Reported measurements

composition, source, bond length [Å]
LaH1.94 (for La-H), experimental, 2.5
"CrFe2O4 (Fd-3m, spinel, octahedral B site, mixed cation occupancy, for (Cr,Fe)-O)", experimental, 2
"FeH2P3O10 (acidic O-H, second of two hydrogen bonds, for O-H)", experimental, 0.85
"CaBe2P2O8 (P21/c, hurlbutite, Be1-O1, for Be-O)", experimental, 1.6
"Cu0.85V2O5 (Cm, ε, monoclinic, shortest bond at Cu1 site, for Cu-O)", experimental, 2
"Rb2Pd(CN)4(H2O) (Pnna, C(2)-N(2), for C-N)", experimental, 1.1
"Ba6Ti17O40 (C2/c, average around Ti(8) site, for Ti-O)", experimental, 2
"GaPO4 (P3121, low-quartz, two shorter of four bonds, for Ga-O)", experimental, 1.8
"Fe3(PO4)2(H2O)8 (mean over PO4 tetrahedra, for P-O)", experimental, 1.5
"NiBr2 (Wechselstruktur (alternating CdCl2/CdI2 layer stacking), for Ni-Br)", experimental, 2.6
"Pr7Co6Al7 (P4/mbm, for Co-Co)", experimental, 2.5
"Fe2.72Si0.28O4 (Fd-3m, spinel, octahedral site, for Fe-O)", experimental, 2.1
"Fe3O4 (magnetite, octahedral B site, mean of six distances, for Fe-O)", experimental, 2.1
"Al2FeO4 (Fd-3m, spinel, for Fe-O)", experimental, 2
"MnNi0.92GeIn0.08 (for Ge-Mn, 298 K)", experimental, 2.8
"Rb2Se (antifluorite, for Rb-Se)", experimental, 3.5